When Bi (2.4e+18 carriers per cm³, high purity, largest in-plane tensor component, in the basal plane, 300 K) is measured, the electron mobility is 3.2 m²/(V s). When ZnS (n-type, 300 K) is measured, the electron mobility is 0.01 m²/(V s). Researchers measured InAs (polycrystal, n-type, 273 K) and found that its electron mobility is 1.3 m²/(V s). Researchers measured Cd0.23Hg0.77Te (film, 1.8e+16 carriers per cm³, n-type at 300 K, p-type at 40 K, MBE at 180 C, Hall, 300 K) and found that its electron mobility is 1.1 m²/(V s). When InAs (5.4e+17 carriers per cm³, n-type, donor-doped) is measured, the electron mobility is 1.6 m²/(V s). Researchers measured InAs (intrinsic) and found that its electron mobility is 2.26 m²/(V s). When CdSe (300 K) is measured, the electron mobility is 0.05 m²/(V s). When InAs (approximate, 298 K) is measured, the electron mobility is 3 m²/(V s). Researchers measured SiC (4H, along c) and found that its electron mobility is 0.1 m²/(V s). Researchers measured Pb0.83Sn0.17Se (1.2e+18 carriers per cm³, n-type, annealed at 435 C, Hall, 1.8 K) and found that its electron mobility is 1.45 m²/(V s). When Ge (corrected for carrier velocity spread, 300 K) is measured, the electron mobility is 0.39 m²/(V s). When HgTe0.2Se0.8 (F-43m, polycrystal, 2.4e+17 carriers per cm³, zincblende, Hall, 77 K) is measured, the electron mobility is 3.25 m²/(V s). When Hg0.72Cd0.28Te (film, 1.6e+15 carriers per cm³, n-type, Bi-doped, 200 C Hg-saturated anneal, Hall, 77 K) is measured, the electron mobility is 4.2 m²/(V s). When C (P63/mmc, 7.4e+18 carriers per cm³, graphite, majority electrons, in the basal plane, Hall, 300 K) is measured, the electron mobility is 1.09 m²/(V s). Researchers measured CdTe (high-purity, multiply zone refined bulk, 30 K) and found that its electron mobility is 5.7 m²/(V s). Researchers measured Hg0.7Cd0.3Te (n-type, 77 K) and found that its electron mobility is 5 m²/(V s).